Measured properties

formula & method & static permittivity \\
\hline
Ba0.5Ca0.5Fe0.5Nb0.5O3 (ceramic, at 6.9 GHz) & experiment & 51.7 \\
LiTaO3 (at 1 kHz, along polar axis, along c) & experiment & 47 \\